Ti (β, for H, 1160 to 1490 K) by measurement -> activation energy of diffusion 31.58 kJ/mol
Pu (δ, chemical diffusion, 3-7.9 at% Ga, for Ga, 623 to 790 K) by measurement -> activation energy of diffusion 156.7 kJ/mol
Fe (Im-3m, α, non-magnetic (paramagnetic) α-iron, for V) by measurement -> activation energy of diffusion 240 kJ/mol
Al0.2184Ni0.7303Ti0.0513 (for Ni, 1173 to 1573 K) by measurement -> activation energy of diffusion 266.9 kJ/mol
Au0.995Cu0.005 (interdiffusion, for Cu, 659 to 827 K) by measurement -> activation energy of diffusion 133.1 kJ/mol
Cu (for Ni) by measurement -> activation energy of diffusion 235.3 kJ/mol
Al0.9624Zn0.0376 (polycrystal, for Zn, 613 to 893 K) by measurement -> activation energy of diffusion 116.9 kJ/mol
Cu0.747Zn0.253 (for Cu, 1043 to 1193 K) by measurement -> activation energy of diffusion 150 kJ/mol
MgO (nominally pure, for Mg) by measurement -> activation energy of diffusion 266 kJ/mol
V (for O) by measurement -> activation energy of diffusion 121.46 kJ/mol
Pr (polycrystal, β, for Cu, 1086 to 1187 K) by measurement -> activation energy of diffusion 74.5 kJ/mol
Ag (lattice self-diffusion, for Ag) by measurement -> activation energy of diffusion 193 kJ/mol